Experimental results

compound	static permittivity (lab-measured)
Pb0.76Ca0.24TiO3 (ceramic, perovskite, along polarisation direction)	220
CdTe (5.5e+13 carriers per cm³, 1 Hz to 100 kHz)	11
(PbMg0.3333Nb0.6667O3)0.58(PbTiO3)0.42 (eps33, constant stress, along poling axis)	660
MnWO4 (ceramic, at microwave frequency)	14.5